Experimental results

Researchers measured As39Se61 (amorphous, at 1500 nm) and found that its refractive index is 2.81.
Researchers measured BaSnO3 (at 1800 nm, melt-grown) and found that its refractive index is 1.92.